Laboratory data

NaF (100 to 600 K) by measurement -> linear thermal expansion coefficient 33.2 10⁻⁶/K
YSi (approximate, 423 K) by measurement -> linear thermal expansion coefficient 7.5 10⁻⁶/K
Cu (298 K) by measurement -> linear thermal expansion coefficient 17.6 10⁻⁶/K
BaPrCo2O6 (double perovskite, oxygen-deficient (O6-delta), wide-range average, may include chemical expansion, 323 to 1073 K) by measurement -> linear thermal expansion coefficient 21.5 10⁻⁶/K
Mg2SiO4 (forsterite, along b, 300 K) by measurement -> linear thermal expansion coefficient 9.9 10⁻⁶/K
Mn (at STP) by measurement -> linear thermal expansion coefficient 22 10⁻⁶/K
Co (mean up to 100 C) by measurement -> linear thermal expansion coefficient 12.8 10⁻⁶/K
ZrBe13 (polycrystal, 300 to 1255 K) by measurement -> linear thermal expansion coefficient 15.5 10⁻⁶/K
Sn (in the basal plane, 298 K) by measurement -> linear thermal expansion coefficient 15.5 10⁻⁶/K
Gd (polycrystal, 400 K) by measurement -> linear thermal expansion coefficient 6.4 10⁻⁶/K
Si3N4 (ceramic, hot-pressed) by measurement -> linear thermal expansion coefficient 3.1 10⁻⁶/K
CaO (ceramic, not stated whether mean up to T, 773 K) by measurement -> linear thermal expansion coefficient 11.2 10⁻⁶/K
UBe13 (293 to 1333 K) by measurement -> linear thermal expansion coefficient 16.7 10⁻⁶/K
BN (P63/mmc, h-BN, along a, 573 K) by measurement -> linear thermal expansion coefficient -2.9 10⁻⁶/K
ZrO2 (tetragonal) by measurement -> linear thermal expansion coefficient 10.8 10⁻⁶/K
CrB (300 to 1300 K) by measurement -> linear thermal expansion coefficient 12.3 10⁻⁶/K
La1.8Er0.2Mo2O9 by measurement -> linear thermal expansion coefficient 11 10⁻⁶/K
TiO2 (along c) by measurement -> linear thermal expansion coefficient 10.2 10⁻⁶/K
RbNaCaTh(Si8O20) (tetragonal, along a, 573 K) by measurement -> linear thermal expansion coefficient 3.2 10⁻⁶/K
SrF2 (300 K) by measurement -> linear thermal expansion coefficient 19.6 10⁻⁶/K
La0.9Ca0.1CrO3 (perovskite, mean; orthorhombic and rhombohedral mixture at room temperature, 298 to 1273 K) by measurement -> linear thermal expansion coefficient 9.7 10⁻⁶/K
Pr2NiO4 (I4/mmm, tetragonal I4/mmm, oxygen-excess Pr2NiO4+delta, above about 400 C) by measurement -> linear thermal expansion coefficient 13.4 10⁻⁶/K
NaCl (313 K) by measurement -> linear thermal expansion coefficient 40.39 10⁻⁶/K
Be13U (1200 K) by measurement -> linear thermal expansion coefficient 19 10⁻⁶/K
BN (ceramic, perpendicular to pressing direction, 2.08 g/cm3, contains 6% B2O3, 348 to 1273 K) by measurement -> linear thermal expansion coefficient 0.9 10⁻⁶/K
Nd (averaged over directions, 600 K) by measurement -> linear thermal expansion coefficient 7.6 10⁻⁶/K
Nb by measurement -> linear thermal expansion coefficient 7.2 10⁻⁶/K
GaN (along c, 294 K) by measurement -> linear thermal expansion coefficient 2.8 10⁻⁶/K
Ti2SC (211 MAX phase, along c) by measurement -> linear thermal expansion coefficient 8.7 10⁻⁶/K
ZnAl2O4 (298 to 1473 K) by measurement -> linear thermal expansion coefficient 8.94 10⁻⁶/K
C (pyrolytic graphite, perpendicular to deposition surface, along c) by measurement -> linear thermal expansion coefficient 27 10⁻⁶/K
Co (hexagonal, in the basal plane, 288 to 373 K) by measurement -> linear thermal expansion coefficient 12.6 10⁻⁶/K